Laboratory data

Experiment gives Ba (film, film on glass) a work function of 2.4 eV.

Experiment gives Ta (polycrystal) a work function of 4.2 eV.

Experiments find that TaC0.96 (Richardson value, with small Richardson constant) has a work function of 3.1 eV.

Experiments find that Au (clean surface, in situ) has a work function of 5.2 eV.

Experiment gives Nb ((111) face) a work function of 4.4 eV.

Experiment gives GaAs (heavily doped p-type) a work function of 4.7 eV.

Experiments find that Ag (film) has a work function of 4.4 eV.

Experiments find that Th (Richardson constant A = 60 A/cm2/K2) has a work function of 3.4 eV.